Experiments find that Ni6Al2(OH)16CO3(H2O)4 (takovite, for Ni-O) has a bond length of 2 Å.
Experiment gives VAs (Pnma, MnP type, for V-As) a bond length of 2.5 Å.
Experiments find that Ag3SbS3 (R3c, for Sb-S) has a bond length of 2.5 Å.
Experiment gives TbB4 (P4/mbm, UB4 type, B(2)-B(3), pair to octahedron, for B-B) a bond length of 1.7 Å.
Experiments find that NbS3 (distorted ZrSe3 type, paired Nb atoms along b-axis, for Nb-Nb) has a bond length of 3 Å.
Experiments find that ThSe (Fm-3m, NaCl type (B1), for Th-Se) has a bond length of 2.9 Å.
Experiment gives Al0.015V0.985O2 (T (triclinic), short distance in V(2) chain, for V-V, 298 K) a bond length of 2.8 Å.
Experiments find that Co(NH3)5(S2O3)Cl(H2O) (Pnma, for Co-S) has a bond length of 2.3 Å.
Experiments find that Al2SiO5 (Pnnm, andalusite, mean over six-coordinated Al1 site, for Al-O) has a bond length of 1.9 Å.
Experiment gives Cd3(P3O9)2(H2O)10 (P21/c, mean over another 6-coordinate Cd site, for Cd-O) a bond length of 2.3 Å.
Experiment gives U2N3 (Ia-3, Tl2O3 type, for U-N) a bond length of 2.2 Å.
Experiment gives WO3 (P-1, β, triclinic, shortest bond of W(3) site, W(3)-O(9), for W-O, 298 K) a bond length of 1.7 Å.
Experiments find that K (for K-K) has a bond length of 4.6 Å.
Experiment gives SrUO4 (shortest bond, in uranyl group, for U-O) a bond length of 1.9 Å.
Experiments find that U (α, for U-U, 298 K) has a bond length of 2.8 Å.
Experiments find that TaS3 (P21/m, monoclinic, Ta II-S(1), cap, for Ta-S) has a bond length of 2.7 Å.
Experiment gives YBa2Cu3O6.91 (Pmmm, orthorhombic, Ba-O(2), for Ba-O) a bond length of 3 Å.
Experiments find that UO2(NO3)2(H2O)6 (water H2O(7), first H, for O-H) has a bond length of 0.97 Å.
Experiment gives Ca(OH)2 (portlandite, for O-H) a bond length of 0.98 Å.
Experiment gives Fe3P (amorphous, for Fe-Fe) a bond length of 2.6 Å.
Experiment gives K2SeO4 (Pnma, phase II, orthorhombic Pnam, Se-O(3), corrected for thermal vibration, for Se-O) a bond length of 1.6 Å.
Experiment gives Ni2SiO4 (Pnma, α (olivine), average silicon-oxygen distance, for Si-O) a bond length of 1.6 Å.
Experiments find that Al2SiO5 (P-1, kyanite, mean, octahedral Al4 site, for Al-O) has a bond length of 1.9 Å.
Experiments find that Cs2Mo6S6 (P63/m, powder, Tl2Mo6Se6 type, shortest of the cation-chalcogen distances, for Cs-S) has a bond length of 3.5 Å.